Laboratory data

## ZnSe
Experimental results
temperature slope of the gap: -0.45 meV/K

## GaSb (polycrystal, optical, 100 to 800 K)
Experimental results
temperature slope of the gap: -0.42 meV/K

## GaSb (F-43m, zincblende, 300 K)
Experimental results
temperature slope of the gap: -0.37 meV/K

## SnS (indirect)
Experimental results
temperature slope of the gap: -0.44 meV/K

## Hg0.584Cd0.416Te (from intrinsic absorption spectra, optical absorption)
Experimental results
temperature slope of the gap: 0.08 meV/K

## As2S3 (77 to 290 K)
Experimental results
temperature slope of the gap: -0.7 meV/K

## BiSeI (Pnma, SbSI type)
Experimental results
temperature slope of the gap: -0.65 meV/K

## V2O5 (optical edge, E parallel to c, along c)
Experimental results
temperature slope of the gap: -0.61 meV/K